InAs0.4Sb0.6 is a narrow-gap material whose band gap is 0.1 eV. PdPAs (Eg = 0.45 eV) is a narrow-gap material. CdAs2 has a band gap of 1.0 eV. With a band gap of 0.93 eV, Zn3As2 is a semiconductor. CoAs2 has a band gap of 0.35 eV. OsAsS is a semiconductor with a band gap of around 1.3 eV.